Values from experiment

As measured, W (1773 K) is found to have a thermal conductivity of 101 W/(m K). Au (99.98% pure, 273.15 K) was studied experimentally, and its thermal conductivity equals 294 W/(m K). As measured, Ag (purity above 99.98%, 273.15 K) is found to have a thermal conductivity of 419 W/(m K). As measured, Ba8Ga16.6Sn29.4 (clathrate-VIII, n-type, 150 K) is found to have a thermal conductivity of 1.2 W/(m K). ThO2 (473 K) was studied experimentally, and its thermal conductivity equals 8.9 W/(m K). Lu (300 K) was studied experimentally, and its thermal conductivity equals 16 W/(m K). As measured, Cu0.706Zn0.294 (30 wt% Zn, 293 K) is found to have a thermal conductivity of 124 W/(m K). Mo (monofilament, along fibre) was studied experimentally, and its thermal conductivity equals 145 W/(m K). Mg (83 K) was studied experimentally, and its thermal conductivity equals 189 W/(m K). TlCl (300 K) was studied experimentally, and its thermal conductivity equals 0.74 W/(m K). As measured, PbTe0.63Se0.37 (solid solution, 37% PbSe) is found to have a thermal conductivity of 0.96 W/(m K). SiC was studied experimentally, and its thermal conductivity equals 75 W/(m K). As measured, Ag3CuS2 (jalpaite, approximate value, total conductivity, 298 K) is found to have a thermal conductivity of 0.5 W/(m K). CaMoO4 (I41/a, 298 K) was studied experimentally, and its thermal conductivity equals 4 W/(m K). As measured, TiO (Fm-3m, cubic NaCl type) is found to have a thermal conductivity of 11 W/(m K). As measured, Si (film, polysilicon, 300 K) is found to have a thermal conductivity of 34 W/(m K). Al2O3 (ruby, Cr-doped laser rod) was studied experimentally, and its thermal conductivity equals 42 W/(m K). As measured, S (298 K) is found to have a thermal conductivity of 0.23 W/(m K). CdTe was studied experimentally, and its thermal conductivity equals 7.5 W/(m K). As measured, Ag (fcc, 300 K) is found to have a thermal conductivity of 433 W/(m K). As measured, Gd2Zr2O7 (thermal barrier coating material) is found to have a thermal conductivity of 1.2 W/(m K). As measured, Bi (smoothed by polynomial fit in temperature, 200 K) is found to have a thermal conductivity of 9.6 W/(m K). As measured, SiC (film, β) is found to have a thermal conductivity of 70 W/(m K). Cu (98-99.9% pure, 93.15 K) was studied experimentally, and its thermal conductivity equals 464 W/(m K). CeO2 (320 K) was studied experimentally, and its thermal conductivity equals 12 W/(m K). As measured, Al (fibre) is found to have a thermal conductivity of 209 W/(m K). As measured, Al (99% Al, 291 K) is found to have a thermal conductivity of 211 W/(m K). Pd (294 K) was studied experimentally, and its thermal conductivity equals 68 W/(m K). As measured, Hf (commercially pure, 0.2-3% Zr, 1273 K) is found to have a thermal conductivity of 21 W/(m K). Ag (purest, 473 K) was studied experimentally, and its thermal conductivity equals 412 W/(m K). Te (in the basal plane, 373.2 K) was studied experimentally, and its thermal conductivity equals 1.7 W/(m K). As measured, C (monolayer, graphene, CVD-grown, approximate, near room temperature, in the basal plane) is found to have a thermal conductivity of 2500 W/(m K).